As measured, GaN (acceptor, Ga site, for Mg) is found to have a defect level above the valence band of 0.16 eV.
Ge (substitutional, donor, +/0 transition, for Au) was studied experimentally, and its defect level above the valence band equals 0.044 eV.
Ge (acceptor, for Fe) was studied experimentally, and its defect level above the valence band equals 0.39 eV.
GaAs (donor, for As antisite (As on Ga site)) was studied experimentally, and its defect level above the valence band equals 0.52 eV.
As measured, GaAs (acceptor, for Cu, 300 K) is found to have a defect level above the valence band of 0.51 eV.
GaN (N site, approximate, for P) was studied experimentally, and its defect level above the valence band equals 0.29 eV.
As measured, Ge (shallow acceptor, for B) is found to have a defect level above the valence band of 0.0105 eV.
GaAs (deep acceptor, for Co) was studied experimentally, and its defect level above the valence band equals 0.35 eV.
As measured, GaP (F-43m, acceptor, for Si) is found to have a defect level above the valence band of 0.21 eV.
As measured, Si (donor, first configuration, for Fe-Al pair) is found to have a defect level above the valence band of 0.2 eV.
Ge (second level of double acceptor, quenched-in, for vacancy) was studied experimentally, and its defect level above the valence band equals 0.2 eV.
Si (for Co) was studied experimentally, and its defect level above the valence band equals 0.4 eV.